elemental mercury (Hg)
Band gap: 0 eV

Hg₇InS₆Cl₅
Band gap: 2.54 eV